S (atomisation enthalpy at 298 K, 298 K) by measurement -> cohesive energy 277 kJ/mol
Po (atomization enthalpy) by measurement -> cohesive energy 144 kJ/mol
SiC (F-43m, zincblende) by measurement -> cohesive energy 1185 kJ/mol
Na (standard enthalpy of atomisation at 298 K, 298 K) by measurement -> cohesive energy 108 kJ/mol
Ni (heat of sublimation at 25 C, 298 K) by measurement -> cohesive energy 429.6 kJ/mol
Ca by measurement -> cohesive energy 177.9 kJ/mol
Al (enthalpy of atomization at room temperature, 298 K) by measurement -> cohesive energy 326 kJ/mol
Fe (standard sublimation enthalpy, 298 K) by measurement -> cohesive energy 415.5 kJ/mol
Hf (atomization enthalpy at 0 K, 0 K) by measurement -> cohesive energy 619 kJ/mol
Fe (enthalpy of formation of monatomic gas at 298 K, 298 K) by measurement -> cohesive energy 417.1 kJ/mol
Tb (enthalpy of atomization at room temperature, 298 K) by measurement -> cohesive energy 389 kJ/mol
Sm (enthalpy of sublimation) by measurement -> cohesive energy 207 kJ/mol
Mg (standard enthalpy of vaporization to monatomic gas at 298 K, 298 K) by measurement -> cohesive energy 147 kJ/mol
Y (hcp, atomization enthalpy at 298.15 K, not 0 K, 298.15 K) by measurement -> cohesive energy 424.7 kJ/mol
Mn (standard enthalpy of atomization at 298 K, 298 K) by measurement -> cohesive energy 284.5 kJ/mol
C (Fd-3m, diamond) by measurement -> cohesive energy 710.6 kJ/mol
PbCO3 (atomisation enthalpy at 298 K, 298.15 K) by measurement -> cohesive energy 2358.3 kJ/mol
Y (heat of sublimation) by measurement -> cohesive energy 423.8 kJ/mol
Mg (enthalpy of atomisation at 298 K, 298 K) by measurement -> cohesive energy 147.1 kJ/mol
S (rhombic, standard enthalpy of atomisation) by measurement -> cohesive energy 277 kJ/mol
Mo (Im-3m, bcc, standard enthalpy of atomization, 298 K) by measurement -> cohesive energy 658 kJ/mol
Pt by measurement -> cohesive energy 565.4 kJ/mol
Ag (standard enthalpy of atomization, 298 K) by measurement -> cohesive energy 289 kJ/mol
Pa (enthalpy of atomisation) by measurement -> cohesive energy 606.7 kJ/mol